Laboratory data

formula & method & density [g/cm³] \\
\hline
Ge4Bi2Te7 (trigonal) & experiment & 6.989 \\